Laboratory data

When LiOH is measured, the melting point is 471 °C.
Researchers measured Ba3(TiF6)2 and found that its melting point is 844 °C.